By experiment, one obtains for Pd0.70Au0.25Rh0.05 (before hydrogen cycling) a Vickers hardness of 120 kgf/mm².

Measurements on Ti65V20Si15 (amorphous, melt-quenched ribbon, 100 g load) yield a Vickers hardness of 610 kgf/mm².